Experimental results

Experiments find that Ag (600 K) has a resistivity of 3.5 μΩ cm.

Experiment gives Bi (rhombohedral, along c, 293 K) a resistivity of 138 μΩ cm.

Experiments find that Cu (polycrystal, electrodeposited from cyanide bath, no addition agents) has a resistivity of 1.8 μΩ cm.

Experiment gives Au0.369Pd0.631 a resistivity of 28 μΩ cm.

Experiment gives Zr (polycrystal, hexagonal, 288 K) a resistivity of 44 μΩ cm.

Experiments find that Fe0.311Ni0.689 (273 K) has a resistivity of 15 μΩ cm.

Experiments find that Pt (fcc, 273 K) has a resistivity of 9.8 μΩ cm.

Experiment gives Zn (conductivity, approximate, 293 K) a resistivity of 5.9 μΩ cm.

Experiments find that GdB6 (298 K) has a resistivity of 45 μΩ cm.

Experiments find that W (given as conductivity, 298 K) has a resistivity of 5.6 μΩ cm.

Experiments find that Fe0.717Al0.283 (16 wt% Al, quenched from 600 C) has a resistivity of 140 μΩ cm.

Experiments find that Al (Fm-3m, fcc, printed as conductivity) has a resistivity of 2.7 μΩ cm.

Experiments find that Cr2AlC (MAX phase, residual resistivity ratio 4.9, 300 K) has a resistivity of 74 μΩ cm.

Experiments find that Na (solid at melting point, 371 K) has a resistivity of 6.6 μΩ cm.

Experiments find that Pb (electrical conductivity, 293 K) has a resistivity of 21 μΩ cm.

Experiment gives W (film, chip interconnect film, typical value) a resistivity of 10 μΩ cm.

Experiments find that Cr (Im-3m, A2, 293 K) has a resistivity of 13 μΩ cm.

Experiment gives Ba (polycrystal, 500 K) a resistivity of 72 μΩ cm.

Experiments find that Sn (I41/amd, β, 293 K) has a resistivity of 13 μΩ cm.

Experiments find that Cu0.9940Pd0.0060 (293 K) has a resistivity of 2.2 μΩ cm.

Experiment gives HfC0.71 (298 K) a resistivity of 148 μΩ cm.

Experiment gives Al a resistivity of 2.7 μΩ cm.

Experiments find that Pt (average value for heating conductor, 573 K) has a resistivity of 21 μΩ cm.

Experiments find that Au (Fm-3m, fcc, 293 K) has a resistivity of 2.4 μΩ cm.

Experiments find that Cu0.983Mn0.017 (273 K) has a resistivity of 6.7 μΩ cm.

Experiments find that Pt (given as conductivity, 298 K) has a resistivity of 11 μΩ cm.

Experiments find that U (polycrystal, residual resistivity subtracted, 80 K) has a resistivity of 7.4 μΩ cm.

Experiments find that Pt0.746Cu0.254 (disordered solid solution) has a resistivity of 65 μΩ cm.

Experiments find that In (ideal, residual resistivity subtracted, 295 K) has a resistivity of 8.8 μΩ cm.

Experiment gives Sn (β (white tin), 273 K) a resistivity of 11 μΩ cm.

Experiment gives Nb (ideal resistivity, 200 K) a resistivity of 9.6 μΩ cm.

Experiment gives Cu (polycrystal, conductivity, soft copper) a resistivity of 1.7 μΩ cm.